Laboratory data

## TlCl (at 600 nm)
Measured results
refractive index: 2.2

## Ca(NH2SO3)2(H2O)3 (at 589 nm, middle principal value)
Measured results
refractive index: 1.5

## LiB3O5 (at 532 nm, least principal value, 293 K)
Measured results
refractive index: 1.6

## ZnF2 (P42/mnm, at 589 nm, rutile, in the basal plane)
Measured results
refractive index: 1.5

## Ca2Mn(AsO4)2(H2O)2 (at 589 nm, least principal value)
Measured results
refractive index: 1.7

## ZnS (film, evaporated film, representative value)
Measured results
refractive index: 2.3

## Mg2P2O7 (at 589 nm, least principal value)
Measured results
refractive index: 1.6

## Ca2FeMn4Zn2Si2O10(OH)8 (C2, at 589 nm, franklinfurnaceite, middle principal value)
Measured results
refractive index: 1.8